Researchers measured In4(P2S6)3 (monoclinic, low-temperature) and found that its monoclinic angle β is 107.67 °.

Researchers measured KB5H4O10 (298 K) and found that its monoclinic angle β is 97.277 °.

When EuPO4 (monazite) is measured, the monoclinic angle β is 103.83 °.

When Pb3GeAl10O20 (I2/m setting) is measured, the monoclinic angle β is 90 °.

Researchers measured Na2Mg3Fe2Si8O22(OH)2 (magnesio-riebeckite) and found that its monoclinic angle β is 103.7 °.

Researchers measured Zn(NH3)3F2 and found that its monoclinic angle β is 90 °.

When Ga2O3 (β, nanowires about 60 nm across) is measured, the monoclinic angle β is 103.7 °.

Researchers measured Rb2(RuCl4(H2O)(NO))Cl(H2O) and found that its monoclinic angle β is 103.12 °.